Experimental results

formula, source, Néel temperature [°C]
"Fe2O3 (R-3c, hematite, printed as Curie temperature, transition to paramagnetic phase)", measured, 682.85
"Mn0.88Pd1.12 (P4/mmm, CuAuI type)", measured, 560
Co(OH)2, measured, -261
CrS (monoclinic), measured, 180
"Cr2O3 (R-3c, corundum)", measured, 33
"FeS (troilite, hexagonal)", measured, 315
Pb(Fe0.5Ta0.5)O3 (perovskite), measured, -130
"Fe2O3 (hematite, canted antiferromagnet)", measured, 680
NiO (approximate value), measured, 235
"FeS (troilite, approximate; above the alpha structural transition near 150 °C)", measured, 330
"FeO(OH) (Pnma, powder, goethite, 0.6 um particles)", measured, 122
Fe0.5Mn0.5 (γ (fcc)), measured, 230
BiFeO3 (rhombohedral perovskite), measured, 370
"Fe0.5Mn0.5 (polycrystal, annealed)", measured, 217
"Fe2O3 (R-3c, α, hematite, corundum structure)", measured, 675
Ho (hcp), measured, -143
Fe2O3 (hematite), measured, 675
"Fe2O3 (hematite, approximate; weak ferromagnetism, printed as Curie temperature)", measured, 675
"MnPt (P4/mmm, CuAuI type)", measured, 700
PbMn0.67W0.33O3 (monoclinic perovskite), measured, -70